Fe (Im-3m, α, δ, ferromagnetic state, for Fe, 911 to 1041 K) by measurement -> diffusion prefactor D0 28 cm²/s
Si (neutral interstitial Fe, n-type, unconfirmed in bulk, for Fe, 303 to 673 K) by measurement -> diffusion prefactor D0 0.01 cm²/s